SiC (hexagonal cell) by measurement -> unit cell a = 3.08 Å